Laboratory data

Researchers measured Sr2FeMoO6 (B-site ordered double perovskite, best B-site ordered samples) and found that its saturation moment per atom is 0.38 μB. Researchers measured Co and found that its saturation moment per atom is 1.7 μB.